Measured properties

When Mg2SiO4 (olivine, Pbnm setting) is measured, the unit cell is a = 4.753 Å, b = 10.19 Å, c = 5.978 Å. Researchers measured Nb0.28Ta0.72Te4 (P4/mcc, subcell of modulated superstructure) and found that its unit cell is a = 6.512 Å, c = 6.818 Å. Researchers measured VO(OH)2 (duttonite) and found that its unit cell is a = 8.8 Å, b = 3.95 Å, c = 5.96 Å. Researchers measured KH2PO4 (orthorhombic, ferroelectric, 116 K) and found that its unit cell is a = 10.53 Å, b = 10.44 Å, c = 6.9 Å. When AlN (300 K) is measured, the unit cell is a = 3.112 Å, c = 4.982 Å. When AgBiS2 (LiFeO2 type (NaCl superstructure or random)) is measured, the unit cell is a = 5.648 Å. When EuMnTiO5 (HoMn2O5 type) is measured, the unit cell is a = 7.46 Å, b = 8.6 Å, c = 5.805 Å. When Ca4Al6O12(SO4) (orthorhombic) is measured, the unit cell is a = 27.5 Å, c = 12.966 Å. Researchers measured Fe5.25Ni3.75S8 (pentlandite) and found that its unit cell is a = 10.196 Å. When Cr2N (P-31m) is measured, the unit cell is a = 4.752 Å, c = 4.429 Å. When NdS2 (P4/nmm, Cu2Sb type) is measured, the unit cell is a = 4.022 Å, c = 8.031 Å. When HoRh (Pm-3m, B2) is measured, the unit cell is a = 3.388 Å. Researchers measured CrTaO4 (P42/mnm, C4 (rutile) type) and found that its unit cell is a = 4.64 Å, c = 3.02 Å. When V2AlC (MAX phase) is measured, the unit cell is c = 13.15 Å. Researchers measured (PbO)3(H2O) (P4/mnc, tetragonal) and found that its unit cell is a = 8.016 Å, c = 9.389 Å. Researchers measured SrFeO2.5 and found that its unit cell is a = 5.671 Å, b = 15.59 Å, c = 5.528 Å. When Ni0.3Zn0.7Cr0.4Fe1.6O4 (Fd-3m, powder, spinel) is measured, the unit cell is a = 8.391 Å. Researchers measured GeS2 (GeS2(h), monoclinic) and found that its unit cell is c = 11.46 Å. When Mg5.11Al2(BN2)2N4 (rhombohedral) is measured, the unit cell is a = 3.432 Å, c = 31.436 Å. Researchers measured K2CrF5 (K2FeF5 type) and found that its unit cell is a = 19.6 Å, b = 12.84 Å, c = 7.37 Å. When VN (fcc) is measured, the unit cell is a = 4.118 Å. Researchers measured Ni(NH3)4(NO2)2 (trans, monoclinic, 295 K) and found that its unit cell is a = 10.628 Å, b = 6.887 Å, c = 5.974 Å. Researchers measured TaGe2 (P6222, C40) and found that its unit cell is a = 4.96 Å, c = 6.75 Å. When SnSe (β, high-temperature phase, above 800 K) is measured, the unit cell is a = 4.31 Å, b = 11.7 Å, c = 4.31 Å. Researchers measured TaCl4F (I-4, tetragonal) and found that its unit cell is a = 12.71 Å, c = 7.84 Å. When Ni0.78Fe2.20O4 (Fd-3m, spinel) is measured, the unit cell is a = 8.349 Å. When Sm(OH)3 (P63/m, hexagonal) is measured, the unit cell is a = 6.36 Å, c = 3.66 Å. Researchers measured K2Hg(CN)4 (Fd-3m, spinel) and found that its unit cell is a = 12.76 Å. When CuScS2 (P3m1, trigonal) is measured, the unit cell is a = 3.729 Å. Researchers measured (NH4)2PtBr6 (Fm-3m, powder, K2PtCl6 type, cubic) and found that its unit cell is a = 10.37 Å. Researchers measured EuLu2S4 (CaFe2O4 type) and found that its unit cell is a = 11.836 Å, b = 14.056 Å, c = 3.903 Å. When LiCdCoF6 is measured, the unit cell is a = 5.086 Å, c = 9.518 Å.